Reported measurements

[measured] BeO (ceramic, approximate typical value): Young's modulus = 345 GPa
[measured] Si3N4 (amorphous, film, PECVD): Young's modulus = 142.6 GPa
[measured] W: Young's modulus = 392.27 GPa
[measured] Al2O3: Young's modulus = 344.5 GPa
[measured] SiC: Young's modulus = 501 GPa
[measured] Al2O3 (ceramic, about 5% porosity, sintered): Young's modulus = 365.5 GPa
[measured] Co: Young's modulus = 206.9 GPa
[measured] SiC (ceramic, alpha, sintered, about 97% dense): Young's modulus = 410 GPa
[measured] W (approximate value): Young's modulus = 410 GPa
[measured] AlSb (F-43m, zincblende, along [001]): Young's modulus = 58.9 GPa
[measured] Si3N4 (whisker, along fibre axis): Young's modulus = 379 GPa
[measured] SiC (ceramic, pressureless sintered, density 3.1 g/cm3): Young's modulus = 395 GPa
[measured] Ag3Sn: Young's modulus = 78.9 GPa
[measured] WC (hexagonal): Young's modulus = 706 GPa
[measured] Bi2Sr2Ca2Cu3O10 (ceramic, 2223, extrapolated to zero porosity from porous sintered rods): Young's modulus = 127 GPa
[measured] Al2O3 (polycrystal, corrected to zero porosity, 0.2 wt% impurities, 273 K): Young's modulus = 409 GPa
[measured] Zr0.9Y0.2O2.1 (ceramic, 10 mol% yttria-stabilised zirconia, 298 K): Young's modulus = 219 GPa
[measured] Fe: Young's modulus = 199 GPa
[measured] Fe (polycrystal, cold-rolled, textured, along rolling direction): Young's modulus = 230 GPa
[measured] TiZrNbTa1.62 (polycrystal, as-cast, arc-melted): Young's modulus = 93 GPa
[measured] Si (derived from single-crystal elastic constants, along [100]): Young's modulus = 129 GPa
[measured] Si3N4 (ceramic, hot-pressed with 1% MgO, near zero porosity, 298 K): Young's modulus = 316 GPa
[measured] BeO (ceramic, dynamic modulus, unirradiated, density 2902 kg/m3): Young's modulus = 340 GPa
[measured] PbTe (Fm-3m, polycrystal, rock-salt, n-type, halogen-doped, hot-pressed, 298 K): Young's modulus = 70 GPa